Experimental results

Au (high-purity, 600 K) by measurement -> thermal conductivity 2.98 W/(cm K)
InAs (undoped or lightly doped, 298 K) by measurement -> thermal conductivity 0.273 W/(cm K)
SiC (ceramic, hot-pressed with BeO addition, density 3.2 g/cm3) by measurement -> thermal conductivity 2.7 W/(cm K)
C (diamond) by measurement -> thermal conductivity 21 W/(cm K)
MgB2 (approximate value, 10 K) by measurement -> thermal conductivity 0.024 W/(cm K)
BN (hexagonal, pyrolytic (CVD), turbostratic, in the basal plane, 293 K) by measurement -> thermal conductivity 0.62 W/(cm K)
Al2O3 (R-3c, ceramic, α, 99.9% pure, grain size 1-6 um, density 3.96 g/cm3, 293 K) by measurement -> thermal conductivity 0.39 W/(cm K)
GaAs (recommended, low defect content, high resistivity, 298 K) by measurement -> thermal conductivity 0.46 W/(cm K)
Si (float-zone, 1.0e13 cm-3 boron, 100 K) by measurement -> thermal conductivity 9.13 W/(cm K)
S (amorphous, recommended value, high purity, 90 K) by measurement -> thermal conductivity 0.00163 W/(cm K)
InP (n-type, 300 K) by measurement -> thermal conductivity 0.68 W/(cm K)
Ag (80 K) by measurement -> thermal conductivity 4.71 W/(cm K)
HgTe (F-43m, zincblende, 300 K) by measurement -> thermal conductivity 0.031 W/(cm K)
Ag0.972Pt0.028 (5 wt% Pt) by measurement -> thermal conductivity 2.22 W/(cm K)
YAlO3 (Pnma) by measurement -> thermal conductivity 0.11 W/(cm K)
W (residual resistivity ratio 300, 200 K) by measurement -> thermal conductivity 1.91 W/(cm K)